Reported measurements

In the laboratory, Nb (Im-3m, bcc, 273 to 673 K) shows a linear thermal expansion coefficient of 7.4 10⁻⁶/K.
In the laboratory, SiO2 (amorphous, fused silica fiber, 99.95 wt% SiO2) shows a linear thermal expansion coefficient of 0.54 10⁻⁶/K.
In the laboratory, VC0.87 (cubic, 298 to 1273 K) shows a linear thermal expansion coefficient of 7.2 10⁻⁶/K.
According to lab measurements, Ir (mean, mostly over 0-100 C) has a linear thermal expansion coefficient of 6.6 10⁻⁶/K.
In the laboratory, WSi2 shows a linear thermal expansion coefficient of 8.1 10⁻⁶/K.
In the laboratory, Ti (polycrystal, commercially pure, 99.5% Ti, annealed, 294 to 811 K) shows a linear thermal expansion coefficient of 9.8 10⁻⁶/K.
In the laboratory, Mg2Si2O6 (protoenstatite, mean above 1080 °C, along a) shows a linear thermal expansion coefficient of 14 10⁻⁶/K.
According to lab measurements, (Yb0.25Y0.25Lu0.25Er0.25)2SiO5 (along a) has a linear thermal expansion coefficient of 2.6 10⁻⁶/K.
In the laboratory, CsI (CsCl type) shows a linear thermal expansion coefficient of 49 10⁻⁶/K.
According to lab measurements, Tm (hcp) has a linear thermal expansion coefficient of 13 10⁻⁶/K.
In the laboratory, Mg2Al4Si5O18 (cordierite, along c, 298 to 1073 K) shows a linear thermal expansion coefficient of -1.8 10⁻⁶/K.
According to lab measurements, Ru (298 K) has a linear thermal expansion coefficient of 6.4 10⁻⁶/K.
In the laboratory, In0.65Ga0.35As0.79P0.21 (300 K) shows a linear thermal expansion coefficient of 5.6 10⁻⁶/K.
According to lab measurements, Ti (commercially pure) has a linear thermal expansion coefficient of 9.7 10⁻⁶/K.
In the laboratory, Rb3C60 (Fm-3m, fcc, linear, from lattice parameter) shows a linear thermal expansion coefficient of 31 10⁻⁶/K.
According to lab measurements, SiC (ceramic, hot pressed) has a linear thermal expansion coefficient of 2.8 10⁻⁶/K.
According to lab measurements, Cu (fcc, 298 to 373 K) has a linear thermal expansion coefficient of 17 10⁻⁶/K.
In the laboratory, CrB2 (P6/mmm, AlB2 type) shows a linear thermal expansion coefficient of 10 10⁻⁶/K.
In the laboratory, Tl (hexagonal, in the basal plane, 298 K) shows a linear thermal expansion coefficient of 27 10⁻⁶/K.
In the laboratory, Ba8Ga16Ge30 (mean over range, 300 to 973 K) shows a linear thermal expansion coefficient of 14 10⁻⁶/K.
In the laboratory, Cu2GeS3 (high-temperature phase, 300 K) shows a linear thermal expansion coefficient of 7.2 10⁻⁶/K.
In the laboratory, KMg3(Si3Al)O10F2 (fluor-phlogopite, mean below 400 °C, along c) shows a linear thermal expansion coefficient of 17 10⁻⁶/K.
According to lab measurements, La(Al0.25Mg0.5Ta0.25)O3 (perovskite, approximate) has a linear thermal expansion coefficient of 12 10⁻⁶/K.
According to lab measurements, Ti5Si3 (hexagonal) has a linear thermal expansion coefficient of 9.7 10⁻⁶/K.